Experiment gives InP (300 K) an electron affinity of 4.4 eV.
Experiment gives Na2KSb (lightly cesiated, p-type) an electron affinity of 0.55 eV.